## CaHg (Pm-3m, B2 (CsCl type))
Measured results
superconducting temperature: 1.6 K

## PrO0.89F0.11FeAs (1111)
Measured results
superconducting temperature: 52 K

## SN (polymeric (SN)x, longest room-temperature anneal)
Measured results
superconducting temperature: 0.35 K

## SN ((SN)x chain polymer)
Measured results
superconducting temperature: 0.3 K

## Nb3Ge (film, midpoint, highly disordered, not A15, sputtered at 200 C table temperature)
Measured results
superconducting temperature: 3.066 K

## Tl2Ba2Ca2Cu3O10 (Tl-2223, self-flux grown, approximate transition)
Measured results
superconducting temperature: 113 K

## AsOsZr (P-62m, C22 (Fe2P type))
Measured results
superconducting temperature: 8 K

## FeTe0.55Se0.45 (approximate)
Measured results
superconducting temperature: 14 K

## RhPb2
Measured results
superconducting temperature: 2.66 K

## Al (fcc)
Measured results
superconducting temperature: 1.17 K

## Bi2Sr2Ca2Cu3O10 (Bi-2223, approximate; partly Pb-substituted on Bi site, oxygen-deficient)
Measured results
superconducting temperature: 110 K

## La2CuO4.065 (ceramic, electrochemically oxidized at 0.7 V, dried at room temperature; oxygen content from TGA; main phase, several transitions present)
Measured results
superconducting temperature: 45 K

## Eu1.88Ce0.12Cu0.99Ni0.01O4 (onset, approximate)
Measured results
superconducting temperature: 4 K

## WC (cubic, made by rapid cooling of the melt)
Measured results
superconducting temperature: 10 K

## Nd1.85Ce0.15CuO4 (approximate; optimum doping, n-type; oxygen content 4-y)
Measured results
superconducting temperature: 25 K

## Li0.3Ti1.1S2
Measured results
superconducting temperature: 13 K